Researchers measured Sn (I41/amd, β (white), in the basal plane, 273 K) and found that its resistivity is 9.27 μΩ cm.
Researchers measured Fe3O4 (magnetite, electron-hopping conduction, above 118 K transition, 300 K) and found that its resistivity is 7000 μΩ cm.
Researchers measured CoSi2 (film, buried layer in Si, ion-beam synthesised, 330 K) and found that its resistivity is 15.5 μΩ cm.
When Cd (291 K) is measured, the resistivity is 7.54 μΩ cm.